| compound | ordered moment [μB], lab-measured |
|---|---|
| NdFe4P12 (for Nd, 1.5 K) | 1.61 |